Laboratory data

| compound | Debye temperature [K], measured |
|---|---|
| Cr (fit where heat capacity is half the Dulong-Petit value, calorimetric) | 460 |
| Al2O3 | 970 |
| Al2O3 (R-3c, corundum, approximate value) | 1040 |
| Ar (solid, high-temperature harmonic value, from entropy corrected to fixed volume, calorimetric) | 83 |
| InSb (F-43m, zincblende) | 160 |
| Mo | 470 |
| BP | 982 |
| Mn (fitted where Cv is about half the Dulong-Petit value, calorimetric) | 400 |
| Sb (rhombohedral, from specific heat between θ/2 and θ, calorimetric) | 210 |
| GaAs (F-43m, zinc blende, diffraction, 298 K) | 246 |
| Ta2N | 231 |
| Fe (Im-3m, α) | 470 |
| Al2O3 (R-3c, α-Al2O3, Hill average of single-crystal constants, elastic, 300 K) | 1024.8 |
| Th (low temperature limit) | 163 |
| Sn | 178 |
| Ni (Fm-3m, fcc) | 417 |